Values from experiment

formula	density (measured) [g/cm³]
NH4HF2 (solid, 298 K)	1.5
Hg7InS6Cl5 (triclinic)	6.597
CaCO3 (chalk, specific gravity)	2.7
FeAl2O4 (hercynite)	4.3
Ta0.2008Mo0.7992	11.65
Zn2(AsO4)(OH) (P-1, paradamite, calculated from X-ray cell)	4.595
CaAl2(PO4)2(OH)2(H2O) (gatumbaite, monoclinic)	2.92
Ti4SiC3 (P63/mmc, theoretical density from lattice parameters)	4.59
LiAlSi4O10 (petalite)	2.414
FeAsS (P21/c, arsenopyrite, natural mineral)	6.07
V (>99% purity)	6.1
BeO (298 K)	3.01
Ni21Sn2P6 (Fm-3m, C6Cr23 type)	7.996
TmCl3(H2O)6	2.608
Fe (alpha (bcc), 99.9+% purity, 293 K)	7.8733
BaCO3 (288 K)	4.3
W (1773 K)	18.9
TiB2 (P6/mmm, AlB2 type, X-ray density)	4.52
NOBF4 (Pnma, orthorhombic)	2.185
AuF3 (293 K)	6.75
AgCN (given as specific gravity)	3.95
SbI3 (trigonal, 288 to 298 K)	4.85
UO3 (α)	7.44
Al(OH)3 (powder, commercial hydrated alumina filler)	2.42